{"formula": "Cu (polycrystal, electrolytic tough pitch copper, about 99.95% Cu, 293 K)", "source": "experimental", "thermal conductivity [W/(m K)]": 391}
{"formula": "Be (commercial grade S-200F)", "source": "experimental", "thermal conductivity [W/(m K)]": 216}
{"formula": "ZrSiO4 (ceramic, zircon)", "source": "experimental", "thermal conductivity [W/(m K)]": 6.1}
{"formula": "Y3Ga5O12 (garnet, 300 K)", "source": "experimental", "thermal conductivity [W/(m K)]": 9}
{"formula": "Ca5(PO4)3(OH)", "source": "experimental", "thermal conductivity [W/(m K)]": 0.72}
{"formula": "AlN (ceramic, pressureless sintered with Y2O3 additive, approximate best value)", "source": "experimental", "thermal conductivity [W/(m K)]": 160}
{"formula": "W (773 K)", "source": "experimental", "thermal conductivity [W/(m K)]": 121}
{"formula": "SiO2 (quartz, in the basal plane, 373 K)", "source": "experimental", "thermal conductivity [W/(m K)]": 5}
{"formula": "SiO2 (quartz, along a, 366 K)", "source": "experimental", "thermal conductivity [W/(m K)]": 5}
{"formula": "Be2C (antifluorite, 293 K)", "source": "experimental", "thermal conductivity [W/(m K)]": 23}
{"formula": "ZrO2", "source": "experimental", "thermal conductivity [W/(m K)]": 2}
{"formula": "Sn (400 K)", "source": "experimental", "thermal conductivity [W/(m K)]": 62}